## Ca2Be4(PO4)3(OH)3(H2O)5 (P21/c, uralolite, X-ray density)
Experimental results
density: 2.197 g/cm³

## Na0.3K0.7Cl (directly measured bulk density, includes Schottky defects)
Experimental results
density: 2.0117 g/cm³

## Ag (293 K)
Experimental results
density: 10.49 g/cm³

## Ca10(SiO4)(PO4)4(SO4)F2 (hexagonal)
Experimental results
density: 3.13 g/cm³

## Pb3As4S9 (baumhauerite, triclinic, calculated from X-ray cell)
Experimental results
density: 5.4 g/cm³

## ZnS (P63mc, wurtzite, 293 to 298 K)
Experimental results
density: 4 g/cm³

## O2 (solid, 30 K)
Experimental results
density: 1.512 g/cm³

## K2SO4 (arcanite)
Experimental results
density: 2.67 g/cm³

## Ba(Co0.33Nb0.67)O3 (perovskite-type)
Experimental results
density: 6.479 g/cm³

## AmH3 (trigonal)
Experimental results
density: 9.76 g/cm³

## PbTe (100 K)
Experimental results
density: 8.3345 g/cm³

## Na3AlF6 (cryolite)
Experimental results
density: 3 g/cm³

## ZnCO3 (R-3c, smithsonite)
Experimental results
density: 4.398 g/cm³

## Rb3Pt(CN)4(H(SO4)2)0.46(H2O) (triclinic)
Experimental results
density: 3.24 g/cm³

## (K2S2O3)3(H2O) (monoclinic, listed as specific gravity)
Experimental results
density: 2.23 g/cm³

## ZnGa2S4
Experimental results
density: 3.8 g/cm³